{"formula": "NaYSiO4 (orthorhombic, Pbn21)", "source": "measured", "unit cell": "a = 5.09 Å, b = 10.96 Å, c = 6.35 Å"}
{"formula": "Na6Pb3(PS4)4 (β (cubic))", "source": "measured", "unit cell": "a = 13.73 Å"}